Measured properties

## Ga0.51In0.49P (film, electron trap, thermal activation energy, MBE-grown, for P vacancy)
Experimental results
defect level below the conduction band: 0.28 eV

## C (diamond, donor, activation energy, for P)
Experimental results
defect level below the conduction band: 0.57 eV

## C (Fd-3m, diamond, for P)
Experimental results
defect level below the conduction band: 0.56 eV

## InP (Fe2+ center on In site, approximate, for Fe)
Experimental results
defect level below the conduction band: 0.65 eV

## Si (for Pt-H complex)
Experimental results
defect level below the conduction band: 0.5 eV

## GaN (donor, irradiated n-type, for N vacancy)
Experimental results
defect level below the conduction band: 0.06 eV

## C (Fd-3m, film, diamond, donor, substitutional, for P)
Experimental results
defect level below the conduction band: 0.57 eV

## SiC (P63mc, 4H, acceptor, isolated V on Si site, for V)
Experimental results
defect level below the conduction band: 0.8 eV

## Si (electron trap E2, for carbon-oxygen-hydrogen (COH) complex)
Experimental results
defect level below the conduction band: 0.14 eV

## Si (ion-implanted impurity, for Sn)
Experimental results
defect level below the conduction band: 0.17 eV

## Si (acceptor, for Fe-Au pair)
Experimental results
defect level below the conduction band: 0.35 eV

## SiC (P63mc, 4H, ionized acceptor, hexagonal site, for Ti)
Experimental results
defect level below the conduction band: 0.117 eV

## Si (donor, for Ta)
Experimental results
defect level below the conduction band: 0.43 eV

## GaN (acceptor, C on N site, -/0 level, for C, 40 K)
Experimental results
defect level below the conduction band: 2.59 eV

## Si (shallow donor, substitutional, N-doped float-zone crystal, for P)
Experimental results
defect level below the conduction band: 0.045 eV

## ZrO2 (film, nanocrystalline film, approximate, for grain-boundary defect, 298 K)
Experimental results
defect level below the conduction band: 0.6 eV

## GaP (isoelectronic trap, Mg on Ga site, O on P site, for Mg-O pair)
Experimental results
defect level below the conduction band: 0.15 eV

## Ge (double donor, negative-U 0/++ occupancy level E(2,0), per electron, for oxygen-related thermal donor TD-1)
Experimental results
defect level below the conduction band: 0.26 eV

## GaAs (E1, -/-- transition, irradiation-induced, for As vacancy)
Experimental results
defect level below the conduction band: 0.045 eV

## Si (electron trap in n-type Si, for vacancy-oxygen complex)
Experimental results
defect level below the conduction band: 0.15 eV

## GaAs (film, metastable deep center, one of three levels, N-doped chloride VPE layer, for N-related complex)
Experimental results
defect level below the conduction band: 0.68 eV

## SiC (4H, 0/- transition, semi-insulating, tentative identification, for carbon antisite-carbon vacancy pair, 77 K)
Experimental results
defect level below the conduction band: 1.15 eV

## GaN (P63mc, wurtzite, donor, for N vacancy)
Experimental results
defect level below the conduction band: 0.051 eV

## Ge (acceptor, for Mn)
Experimental results
defect level below the conduction band: 0.35 eV

## Si (-/0 transition, 3 MeV proton irradiated, isochronally annealed, for divacancy)
Experimental results
defect level below the conduction band: 0.399 eV

## Si (donor, interstitial, dilute limit, for Li)
Experimental results
defect level below the conduction band: 0.033 eV

## GaN (for Fe)
Experimental results
defect level below the conduction band: 0.4 eV

## Si (first acceptor, 0/-, for Au)
Experimental results
defect level below the conduction band: 0.54 eV

## Si (electron trap, from Arrhenius plot, for Pt-H complex)
Experimental results
defect level below the conduction band: 0.5 eV

## GaP (deep donor, O on P site, approximate, for O)
Experimental results
defect level below the conduction band: 0.9 eV

## Si (double donor, +/0, substitutional, 1s(A1), for Se)
Experimental results
defect level below the conduction band: 0.3065 eV

## GaAs (for As antisite-As vacancy complex)
Experimental results
defect level below the conduction band: 0.35 eV